Experimental results

LiAlSi2O6 (spodumene) was studied experimentally, and its unit cell equals a = 9.463 Å, b = 8.392 Å, c = 5.218 Å. LiTiVO4 (Fd-3m, spinel) was studied experimentally, and its unit cell equals a = 8.35 Å. CaAlSiN3 (orthorhombic) was studied experimentally, and its unit cell equals a = 9.802 Å. As measured, Rh0.314Se0.686 (Pa-3, powder, pyrite, 68.6 at.% Se, Se-rich RhSe2 phase) is found to have a unit cell of a = 5.991 Å. Cu2ZnGeSe4 (reported as stannite, Cu/Zn disorder likely) was studied experimentally, and its unit cell equals a = 5.61 Å. CaAl2Si4O12(H2O)4 (laumontite, monoclinic) was studied experimentally, and its unit cell equals a = 14.9 Å, b = 13.17 Å, c = 7.55 Å. As measured, Yb2Ni3B6 (298 K) is found to have a unit cell of c = 3.44 Å. ThCa(PO4)2(H2O)2 (P6222, grayite) was studied experimentally, and its unit cell equals a = 6.957 Å, c = 6.396 Å. KMnCrF6 (tetragonal) was studied experimentally, and its unit cell equals a = 12.674 Å, c = 3.98 Å. As measured, BaAmO3 (powder, CaTiO3 type, cubic) is found to have a unit cell of a = 4.365 Å. Co2FeAl (298 K) was studied experimentally, and its unit cell equals a = 5.73 Å. As measured, InSe (R3m, γ-GaSe type) is found to have a unit cell of c = 25 Å. RbCl (Fm-3m, NaCl type) was studied experimentally, and its unit cell equals a = 6.591 Å. Y4NiB13 (P4/mnc, 298 K) was studied experimentally, and its unit cell equals a = 7.223 Å, c = 7.541 Å. As measured, Cu9GeS5.421 (β-Cu8GeS6 type, cubic) is found to have a unit cell of a = 9.957 Å. Cs2PuCl6 was studied experimentally, and its unit cell equals a = 7.44 Å, c = 6.04 Å.